When Sm (heat of sublimation) is measured, the cohesive energy is 206 kJ/mol.

When PbTe is measured, the cohesive energy is 465 kJ/mol.

Researchers measured Tl (extrapolated to the melting point) and found that its cohesive energy is 176 kJ/mol.

When H3BO3 (standard enthalpy of atomisation, 298 K) is measured, the cohesive energy is 3060 kJ/mol.

When Sr (standard enthalpy of atomization at 298 K, 298 K) is measured, the cohesive energy is 164 kJ/mol.

When Ti (enthalpy of sublimation to gaseous atoms) is measured, the cohesive energy is 473 kJ/mol.

When Be (enthalpy of atomisation at 25 C, 298 K) is measured, the cohesive energy is 324 kJ/mol.

When Zn (sublimation enthalpy to atoms) is measured, the cohesive energy is 130 kJ/mol.

Researchers measured Ni (standard atomisation enthalpy) and found that its cohesive energy is 430 kJ/mol.

When Li (Im-3m, bcc, enthalpy of sublimation) is measured, the cohesive energy is 161 kJ/mol.

Researchers measured Rb (atomisation enthalpy from standard state) and found that its cohesive energy is 82 kJ/mol.

Researchers measured Sr (sublimation enthalpy at 298.15 K, from vapour pressure data, 298.15 K) and found that its cohesive energy is 164 kJ/mol.

Researchers measured Mg (heat of atomization) and found that its cohesive energy is 150 kJ/mol.

Researchers measured Ru (enthalpy of atomisation at 298.15 K, 298 K) and found that its cohesive energy is 650 kJ/mol.

Researchers measured V (atomisation enthalpy at 298 K, 298 K) and found that its cohesive energy is 514 kJ/mol.

When Ne (fcc, extrapolated to 0 K and zero pressure, 0 K) is measured, the cohesive energy is 1.9 kJ/mol.

When Nb (atomisation enthalpy at 298 K, from standard state, 298 K) is measured, the cohesive energy is 721 kJ/mol.

When Cu (enthalpy of atomisation at 298.15 K, 298.15 K) is measured, the cohesive energy is 338 kJ/mol.

Researchers measured Er (0 K) and found that its cohesive energy is 318 kJ/mol.

When Mo (enthalpy of atomization at 298 K, 298 K) is measured, the cohesive energy is 651 kJ/mol.

When In (standard enthalpy of atomisation) is measured, the cohesive energy is 244 kJ/mol.

When Yb (sublimation enthalpy to atoms at 298 K, 298 K) is measured, the cohesive energy is 152 kJ/mol.

Researchers measured Th and found that its cohesive energy is 590 kJ/mol.

When Rb (atomization enthalpy at 25 C, 298 K) is measured, the cohesive energy is 81 kJ/mol.

When Au (sublimation enthalpy) is measured, the cohesive energy is 368 kJ/mol.

Researchers measured Ru (atomization enthalpy at 298 K, not 0 K, 298 K) and found that its cohesive energy is 651 kJ/mol.

Researchers measured Cu (heat of sublimation) and found that its cohesive energy is 338 kJ/mol.

Researchers measured C (enthalpy of atomization at 298 K, from standard state, 298 K) and found that its cohesive energy is 717 kJ/mol.

When Pr (standard enthalpy of atomization) is measured, the cohesive energy is 356 kJ/mol.

When Tl (atomization enthalpy at 25 C, 298 K) is measured, the cohesive energy is 182 kJ/mol.

When Er (sublimation enthalpy at 25 C, 298 K) is measured, the cohesive energy is 312 kJ/mol.

Researchers measured Au (enthalpy of atomisation at 298.15 K, 298.15 K) and found that its cohesive energy is 366 kJ/mol.